{"formula": "LaS (Fm-3m, NaCl type, to CsCl type (coordination 6 to 8))", "source": "measured", "transition pressure [GPa]": 27}
{"formula": "PON (powder, α-quartz type, approximate, to phase believed analogous to quartz II)", "source": "measured", "transition pressure [GPa]": 20}
{"formula": "Se (rhombohedral, metallization)", "source": "measured", "transition pressure [GPa]": 16}
{"formula": "NaCl (Fm-3m, B1)", "source": "measured", "transition pressure [GPa]": 30}
{"formula": "GaN (P63mc, wurtzite, to NaCl type, bulk material)", "source": "measured", "transition pressure [GPa]": 40}
{"formula": "Cs (Cmcm, orthorhombic Cmcm, to tetragonal I41/amd)", "source": "measured", "transition pressure [GPa]": 4.3}
{"formula": "SnI4 (to amorphous, reversible, metastable amorphization)", "source": "measured", "transition pressure [GPa]": 20}
{"formula": "AlAs (F-43m, zincblende, on pressure increase, to undetermined structure)", "source": "measured", "transition pressure [GPa]": 12.3}
{"formula": "Zr(WO4)2 (orthorhombic, to amorphous, irreversible)", "source": "measured", "transition pressure [GPa]": 2.1}
{"formula": "Bi (I, to Bi II)", "source": "measured", "transition pressure [GPa]": 2.54}
{"formula": "LiVO3 (tetrahedral vanadate, to LiNbO3 structure, on compression)", "source": "measured", "transition pressure [GPa]": 7.2}
{"formula": "Sb (rhombohedral, onset, to undetermined non-simple-cubic structure, approximate, 593 K)", "source": "measured", "transition pressure [GPa]": 6}
{"formula": "KCl (Fm-3m, NaCl type, to CsCl type, under shock compression, along [111])", "source": "measured", "transition pressure [GPa]": 2.1}
{"formula": "NaCl (FCC, first shock transition threshold)", "source": "measured", "transition pressure [GPa]": 23}
{"formula": "KCN (II, to IV, 193 K)", "source": "measured", "transition pressure [GPa]": 1.73}
{"formula": "La (P63/mmc, dhcp (hP4-La type), to fcc cF4-Cu type, 298 K)", "source": "measured", "transition pressure [GPa]": 2.3}
{"formula": "NaCl (Fm-3m, B1, to B2 (CsCl type))", "source": "measured", "transition pressure [GPa]": 29.3}
{"formula": "Gd (hR24, to mS4)", "source": "measured", "transition pressure [GPa]": 60.5}
{"formula": "Bi (Bi II, monoclinic, to tetragonal Bi III, 298 K)", "source": "measured", "transition pressure [GPa]": 2.69}
{"formula": "TlNO3 (I, to phase II, 442.4 K)", "source": "measured", "transition pressure [GPa]": 0.295}
{"formula": "H2 (hcp molecular solid, to high-pressure molecular phase, structure hcp or closely related; from vibron discontinuity, 77 K)", "source": "measured", "transition pressure [GPa]": 150}
{"formula": "YH3 (hcp, to fcc)", "source": "measured", "transition pressure [GPa]": 7.7}
{"formula": "Bi (R-3m, hR2-As type, to mC4-Bi)", "source": "measured", "transition pressure [GPa]": 2.55}
{"formula": "NaH (Fm-3m, NaCl (B1), to CsCl (B2) structure)", "source": "measured", "transition pressure [GPa]": 29.3}